Values from experiment

Si (acceptor, for In, 300 K) by measurement -> defect level above the valence band 0.16 eV
Si (labelled A (hole trap), implanted impurity, for Ni) by measurement -> defect level above the valence band 0.21 eV
GaN (acceptor, Mn 3+/2+, from level below conduction band and 3.5 eV gap, for Mn) by measurement -> defect level above the valence band 1.8 eV
Si (for boron-vacancy complex) by measurement -> defect level above the valence band 0.19 eV